| composition | unit cell, measured |
|---|---|
| YBa2Cu3O7 (polycrystal, orthorhombic) | a = 3.83 Å, b = 3.89 Å, c = 11.67 Å |